Measured properties

compound, source, mean surface energy [J/m²]
"Ni (Fm-3m, fcc)", experimental, 1.8